Experiment gives Bi7Mn3.73Ti2.25O21 (film) a Curie temperature of 55 K.
Experiments find that MnFe2O4 (Fd-3m, polycrystal, spinel, slowly cooled and annealed, inversion 0.05-0.08) has a Curie temperature of 555 K.
Experiment gives Fe7Se8 (NiAs type, ordered vacancies) a Curie temperature of 447 K.
Experiments find that Dy (screw to ferromagnetic transition) has a Curie temperature of 87 K.
Experiments find that (Zr0.7Nb0.3)Fe2 (annealed) has a Curie temperature of 382 K.
Experiment gives EuO a Curie temperature of 69.3 K.
Experiment gives FeBe2 (P63/mmc, MgZn2 type (C14)) a Curie temperature of 795 K.
Experiments find that NdMn2Si2 (listed as T_C or temperature of peak magnetocaloric effect) has a Curie temperature of 32 K.
Experiments find that Fe72.6B27.4 (amorphous, film, electroless-plated) has a Curie temperature of 776 K.
Experiment gives La0.65Pb0.35MnO3 (film, perovskite, 1 um film annealed at 850 C for 10 h, measured in 1 T) a Curie temperature of 354 K.
Experiments find that Co0.672Ti0.328 has a Curie temperature of 17 K.
Experiment gives Cr5S6 (trigonal NiAs-Cd(OH)2 superstructure, ferrimagnetic between 158 K and 305 K) a Curie temperature of 305 K.
Experiments find that Sc3In (approximate) has a Curie temperature of 6 K.
Experiment gives Sm2(Co0.2Fe0.8)17 a Curie temperature of 541 K.
Experiment gives Li0.40Mn0.35Zn0.10Fe2.15O4 (ceramic) a Curie temperature of 755 K.
Experiments find that Y2Fe14B has a Curie temperature of 591 K.
Experiments find that USbS (P4/nmm, ZrSiS type) has a Curie temperature of 154 K.
Experiment gives Cr0.4Mn0.6As a Curie temperature of 160 K.
Experiments find that Ho0.84Th0.16 (P63/mmc, hcp, from helix to planar ferromagnet) has a Curie temperature of 53 K.
Experiment gives FeRhCr0.0833 a Curie temperature of 484 K.
Experiment gives BaIrO3 (5H, approximate, weak ferromagnet) a Curie temperature of 50 K.
Experiments find that La0.7Sr0.25Na0.05Mn0.95Cu0.05O3 (rhombohedral) has a Curie temperature of 359 K.
Experiment gives Co2B a Curie temperature of 429 K.
Experiments find that Y2Ni7 has a Curie temperature of 52 K.